Experimental results

SiO2 (amorphous, film, thermally grown on Si) | experimental | Poisson's ratio 0.167